Laboratory data

| composition | density [g/cm³], lab-measured |
|---|---|
| Co(NO3)2(H2O)6 (given as relative density, 298 K) | 1.9 |
| Fe2Si2O6 (clinoferrosilite) | 3.9 |
| Ni (polycrystal, 99.6% Ni, 293 K) | 8.9 |
| Ca(La0.5Nb0.5)O3 (perovskite-type) | 5 |
| ZnSO4(H2O)7 (293 K) | 2 |
| CaAl2Fe10O19 (triclinic) | 4.2 |
| B (theoretical density) | 2.4 |
| MnS (alabandite, printed as specific gravity) | 4 |
| Cu (whisker) | 8.9 |
| Pb (99.9% purity, given as specific gravity, 295 K) | 11 |
| Ca3N2 (288 to 298 K) | 2.6 |
| PtSb0.73Bi0.27 (stumpflite, calculated from X-ray cell) | 14 |
| Co(H2O)4(N5)2(H2O)4 (170 K) | 1.7 |
| CuGaSiSe4 (tetragonal) | 4.7 |
| Ca3Al2P4 (monoclinic, calculated from X-ray cell, 200 K) | 2.5 |
| Na2CO3(H2O)10 (298 K) | 1.4 |
| RbInSn2Se6 (trigonal, calculated from X-ray cell) | 4.8 |
| H2SeO4(H2O) | 2.6 |
| YH1.98 | 4.3 |
| NaAlH4 | 1.3 |
| FeOCl (Pmmn, X-ray density) | 3.6 |
| Ta2Si | 14 |
| BeAl2O4 (Pnma, chrysoberyl) | 3.7 |
| YVO4 (300 K) | 4.2 |
| Tb2O3 (cubic, 298 K) | 7.9 |
| Mg2SiO4 (olivine, theoretical density) | 3.2 |
| Ti0.25Fe0.75O0.5F1.5 (P42/mnm, rutile, X-ray density) | 4.2 |
| U (P42/mnm, β (tetragonal), high-temperature phase, stable 667-774 C) | 18 |
| Tl2Cr2O7 (P-1) | 5.5 |
| MgO (polycrystal, hot-pressed) | 3.6 |
| LiCl (Fm-3m, NaCl structure, 295 K) | 2.1 |
| LiI (Eu-doped) | 4.1 |